CaAl3(PO4)2(OH)5(H2O) (at 589 nm, crandallite, Kovdor sample with minor Sr, along c) by measurement -> refractive index 1.631
CaF2 (polycrystal, at 589 nm, hot-pressed, 99.998% dense, 297 K) by measurement -> refractive index 1.4338
Pd (at 488 nm) by measurement -> refractive index 1.5
H2O (at 1e+07 nm, ice, 272 K) by measurement -> refractive index 1.7852
CaCO3 (at 431 nm, calcite, along c) by measurement -> refractive index 1.5
Ca5(PO4)3F (at 589 nm, along c) by measurement -> refractive index 1.63
ZnSe (at 550 nm, zincblende) by measurement -> refractive index 2.66
CaZnF4 (at 589 nm, least principal value) by measurement -> refractive index 1.455
NH4H2AsO4 (at 656.3 nm, in the basal plane) by measurement -> refractive index 1.572
Ca(UO2)2Si6O15(H2O)5 (P2/c, at 589 nm, haiweeite, Haiwee reservoir specimen, middle principal value) by measurement -> refractive index 1.575
Ca4B6O8Cl(OH)9 (at 589 nm, solongoite, greatest principal value) by measurement -> refractive index 1.545
TiO2 (P42/mnm, at 589 nm, rutile, least principal value) by measurement -> refractive index 2.62
AlSb (at the band-gap energy) by measurement -> refractive index 3.445
Y3Al5O12 (Ia-3d, at 633 nm, garnet) by measurement -> refractive index 1.83
Y2O3 (film, at 2000 nm) by measurement -> refractive index 1.83
(NH4)2GeF6 (at 589 nm, least principal value) by measurement -> refractive index 1.425
CaSO4 (Cmcm, at 589 nm, anhydrite, middle principal value, 781 K) by measurement -> refractive index 1.5728
KAlSi2O6 (at 589 nm, leucite, along c) by measurement -> refractive index 1.509
Ca5Si6O16(OH)2(H2O)4 (C2221, at 589 nm, tobermorite, natural, biaxial positive, middle principal value) by measurement -> refractive index 1.571
YAlO3 (doped with 1 at.% Nd, along b, 298 K) by measurement -> refractive index 1.943
Zn4Si2O7(OH)2(H2O) (at 589 nm, calamine (hemimorphite), middle principal value) by measurement -> refractive index 1.617
KNbO3 (at 633 nm, orthorhombic mm2, n3, least principal value) by measurement -> refractive index 2.169
LiNbO3 (R3c, at 4000 nm, congruent composition, in the basal plane) by measurement -> refractive index 2.1193
Mg1.2Fe0.8SiO4 (Pnma, at 589 nm, olivine, least principal value) by measurement -> refractive index 1.711